- DyBaSrCu3O7: unit cell (experimental) a = 3.802 Å, b = 3.85 Å, c = 11.56 Å